Reported measurements

compound	elastic constant C11 (lab-measured) [GPa]
Al2O3 (R-3c, α, 300 K)	497.35
KI (Fm-3m, NaCl type, 298 K)	27.5
Al6Si2O13 (mullite)	291.3
Be3Al2Si6O18 (P6/mcc, beryl, 298 K)	304.2
Mo (293 K)	463
Sb (298 K)	99.4
Ta (Im-3m, bcc)	266.32
Ni (298 K)	250.8
SrF2 (cubic, 300 K)	123.5
CaF2 (Fm-3m, fluorspar, 298 K)	164.4
KI (300 K)	27.1
Ni (298 K)	252.8